Values from experiment

- GaP (F-43m, film, zincblende, LPE-grown layer, maximum mobility, Hall, 298 K): hole mobility (measured) 135 cm²/(V s)